formula, source, elastic constant C44 [GPa]
"Be (hexagonal, adiabatic, 300 K)", experimental, 162.5
"FeS2 (Pa-3, pyrite)", experimental, 105
Ti0.27V0.73 (bcc), experimental, 41.48
PbF2 (cubic), experimental, 24.52
"TiO2 (P42/mnm, rutile, adiabatic, 298 K)", experimental, 124.4
"Be (hcp, lowest temperature with data)", experimental, 166.2
"V (Im-3m, bcc, 298 K)", experimental, 43.4
"BaTiO3 (tetragonal, constant electric field)", experimental, 54.3
"Nb (bcc, 298 K)", experimental, 28.7
RbBr (300 K), experimental, 3.88
EuB6 (200 K), experimental, 60
"C (Fd-3m, diamond, 250.2 K)", experimental, 578.4
"SrF2 (Fm-3m, fluorite, 300 K)", experimental, 31.28
GaSb, experimental, 43.4
Ag (fcc), experimental, 46
Si (300 K), experimental, 79.51